{"formula": "Gd2(MoO4)3 (orthorhombic, d33)", "source": "lab-measured", "second-harmonic coefficient [pm/V]": -0.04}
{"formula": "KNbO3 (d33)", "source": "lab-measured", "second-harmonic coefficient [pm/V]": 20.9}
{"formula": "BaB2O4 (at 1064 nm, β, d22)", "source": "lab-measured", "second-harmonic coefficient [pm/V]": 2.1}
{"formula": "Ag3AsS3 (d+, effective combination, not a single component)", "source": "lab-measured", "second-harmonic coefficient [pm/V]": 11.6}
{"formula": "GaAs (at 1060 nm, d14)", "source": "lab-measured", "second-harmonic coefficient [pm/V]": 140}
{"formula": "HIO3 (at 1152.3 nm, α, d14, measured relative to d36 of ADP)", "source": "lab-measured", "second-harmonic coefficient [pm/V]": 5.1}
{"formula": "MgBaF4 (at 1064 nm, d32, relative to d11 of SiO2)", "source": "lab-measured", "second-harmonic coefficient [pm/V]": 0.039}
{"formula": "Te (at 10600 nm, d11)", "source": "lab-measured", "second-harmonic coefficient [pm/V]": 650}
{"formula": "KH2AsO4 (at 690 nm, d36)", "source": "lab-measured", "second-harmonic coefficient [pm/V]": 0.52}
{"formula": "NH4H2PO4 (at 1152 nm, tetragonal, d36)", "source": "lab-measured", "second-harmonic coefficient [pm/V]": 0.544}
{"formula": "KTiOAsO4 (at 1064 nm, d24)", "source": "lab-measured", "second-harmonic coefficient [pm/V]": 3.2}
{"formula": "KB5O8(H2O)4 (at 1064 nm, orthorhombic, d32)", "source": "lab-measured", "second-harmonic coefficient [pm/V]": 0.0033}
{"formula": "KNbO3 (at 1064 nm, d32, IRE sign convention, sign disputed)", "source": "lab-measured", "second-harmonic coefficient [pm/V]": 12.9}
{"formula": "KNbO3 (at 1064 nm, d24, absolute measurement)", "source": "lab-measured", "second-harmonic coefficient [pm/V]": 12.5}
{"formula": "Li2SO4(H2O) (at 1064 nm, d23, relative to quartz d11)", "source": "lab-measured", "second-harmonic coefficient [pm/V]": 0.29}
{"formula": "KH2PO4 (at 1064 nm, d14)", "source": "lab-measured", "second-harmonic coefficient [pm/V]": 0.35}